[experimental] Ni96.4Co0.5Sn3.0 (polycrystal, 90 K): saturation magnetostriction = -29 10⁻⁶
[experimental] Fe0.81Ga0.19 (film, as-deposited on Si(100)): saturation magnetostriction = 50 10⁻⁶